Reported measurements

[experimental] GaAs (at doping of 1e16 cm-3, 298 K): hole mobility = 320 cm²/(V s)